| composition | cohesive energy [eV per atom], measured |
|---|---|
| SnI4 | 1.9 |
| Rb | 0.86 |
| NaClO4 | 2.8 |
| SiO2 (atomization enthalpy at 298 K, from measured heats, 298 K) | 6.2 |